Measured properties

Ni (Fm-3m, (001) face, fcc) by measurement -> work function 5.22 eV
Cr by measurement -> work function 4.3 eV
W (Richardson plot value, 1200 to 2000 K) by measurement -> work function 4.51 eV
NiO by measurement -> work function 6.3 eV
Al by measurement -> work function 4.04 eV
Ir ((210) face, fcc) by measurement -> work function 5 eV
Nb (zero-temperature intercept of linear fit in T) by measurement -> work function 3.95 eV
NbC (1400 K) by measurement -> work function 3.74 eV
CrB2 (hexagonal) by measurement -> work function 3.4 eV
LaB6 (apparent (Richardson) work function) by measurement -> work function 2.68 eV
Pt ((111) face) by measurement -> work function 5.7 eV
ZrB2 ((0001) face) by measurement -> work function 4.58 eV